compound, source, bond length [Å]
"Cu7S4 (anilite, Cu(5) site, two shortest bonds, for Cu-S)", experimental, 2.24
"Fe81.6P18.4 (amorphous, for Fe-Fe)", experimental, 2.613
"Mg2SiO4 (Pnma, forsterite, Mg(2)-O(3) bond, shorter pair, for Mg-O, 803 K)", experimental, 2.074
"CaSO4(H2O)2 (hydrogen bond with O...O 2.81 A, for O-H)", experimental, 1.002
"La0.95Sr0.05FeO3 (orthorhombic perovskite, Fe-O1 bond, for Fe-O)", experimental, 1.9979
Nd (for Nd-Nd), experimental, 3.657
"C (graphite, for C-C, in the basal plane)", experimental, 1.42
"Mn3GaC (polycrystal, cubic antiperovskite, for Mn-Ga, 300 K)", experimental, 2.757
"LaSrAlO4 (apical oxygen, average over mixed La/Sr site, for La-O, along c)", experimental, 2.53
"YOBr (to four Br in same layer, for Y-Br)", experimental, 3.18
"K3UO2F5 (I41/a, uranyl bond, for U-O)", experimental, 1.76
"Ne (Fm-3m, fcc (A1), for Ne-Ne, 4.25 K)", experimental, 3.156